Measured properties

[experimental] CuZn (β, ordered, 45.65-48.1 at.% Zn, curved Arrhenius plot, linear approximation, for Zn, 653 to 723 K): activation energy of diffusion = 44.23 kcal/mol
[experimental] Ni (for Cr, 1373 to 1541 K): activation energy of diffusion = 65.1 kcal/mol
[experimental] Pu0.2Zr0.8 (εβ, intrinsic diffusion in a concentration gradient, for Zr, 1023 to 1173 K): activation energy of diffusion = 45 kcal/mol
[experimental] Tl (polycrystal, α, for Ag, along c, 353 to 523 K): activation energy of diffusion = 11.2 kcal/mol
[experimental] Pb0.129Tl0.871 (polycrystal, for Pb, 479 to 596 K): activation energy of diffusion = 29.71 kcal/mol
[experimental] Ti (polycrystal, β, first of two listed Arrhenius terms, for Mn, 1173 to 1873 K): activation energy of diffusion = 33.7 kcal/mol
[experimental] Fe0.75Ni0.25 (polycrystal, for Fe, 1323 to 1603 K): activation energy of diffusion = 79 kcal/mol
[experimental] Ag (for Co, 973 to 1213 K): activation energy of diffusion = 48.75 kcal/mol
[experimental] Fe (α, for C): activation energy of diffusion = 20.1 kcal/mol
[experimental] Ni (Fm-3m, fcc, for Ni, 1143 to 1521 K): activation energy of diffusion = 66.8 kcal/mol
[experimental] Ti (Im-3m, polycrystal, β, high-energy term of two-exponential fit, for Ti, 1173 to 1813 K): activation energy of diffusion = 60 kcal/mol
[experimental] Cd (for Cd, in the basal plane, 403 to 553 K): activation energy of diffusion = 19.1 kcal/mol
[experimental] Cr0.84Fe0.16 (for Cr, 1313 to 1523 K): activation energy of diffusion = 64.2 kcal/mol
[experimental] Zr (Im-3m, polycrystal, β, for Zr, 1373 to 1773 K): activation energy of diffusion = 30.1 kcal/mol
[experimental] Ti (polycrystal, β, for Cr, 1223 to 1873 K): activation energy of diffusion = 35.1 kcal/mol
[experimental] AuCd (Pm-3m, B2, for Cd, 573 to 863 K): activation energy of diffusion = 28 kcal/mol
[experimental] Cu0.84Al0.16 (for Al, 1073 K): activation energy of diffusion = 54 kcal/mol
[experimental] Fe (Im-3m, polycrystal, α, for Co, 911 to 1041 K): activation energy of diffusion = 62.2 kcal/mol
[experimental] Nb (for K, 1173 to 1373 K): activation energy of diffusion = 22.1 kcal/mol
[experimental] Cu0.506Pt0.494 (for Cu, 1273 to 1566 K): activation energy of diffusion = 51 kcal/mol
[experimental] Cu (Arrhenius fit to tabulated D values, for Zn, 873 to 1173 K): activation energy of diffusion = 45.42 kcal/mol
[experimental] Fe0.81V0.19 (polycrystal, for V, 1273 to 1723 K): activation energy of diffusion = 55.9 kcal/mol
[experimental] Cu (for As): activation energy of diffusion = 42 kcal/mol
[experimental] Fe0.9938Mo0.0062 (polycrystal, paramagnetic range, for Fe, 953 to 1173 K): activation energy of diffusion = 61.4 kcal/mol
[experimental] Ti (Im-3m, β, for Ti, 1163 to 1853 K): activation energy of diffusion = 35 kcal/mol
[experimental] Ag (bulk self-diffusion, for Ag): activation energy of diffusion = 46 kcal/mol
[experimental] Na2Ca2Al6Si9O30(H2O)8 (mesolite, self-diffusion of zeolitic water, single run, for H2O): activation energy of diffusion = 4.3 kcal/mol
[experimental] PbS (Fm-3m, rock-salt, for Cu, 373 to 773 K): activation energy of diffusion = 7.13 kcal/mol
[experimental] Mo (for Re): activation energy of diffusion = 94.7 kcal/mol
[experimental] Zr (α, chemical diffusion, for H, 723 to 973 K): activation energy of diffusion = 9.47 kcal/mol
[experimental] Ni0.842Mn0.148Sn0.01 (for Mn): activation energy of diffusion = 54.4 kcal/mol
[experimental] UO2.004 (for O): activation energy of diffusion = 30 kcal/mol